Reported measurements

## Na2CuP1.5As0.5O7 (ceramic, total conductivity (grain plus grain boundary), from ln(sigma T), 88% dense, in air, for Na, 533 to 653 K)
Experimental results
activation energy of ionic conduction: 0.6 eV

## ThO2 (Fm-3m, fluorite, nominally undoped, oxygen fugacity 1e-11 atm, for O, 1273 K)
Experimental results
activation energy of ionic conduction: 1.4 eV

## Zr0.85Ca0.15O1.85 (from fit of conductivity (not conductivity times T) to Arrhenius law, for O)
Experimental results
activation energy of ionic conduction: 1.3 eV

## KBr (833 to 953 K)
Experimental results
activation energy of ionic conduction: 2 eV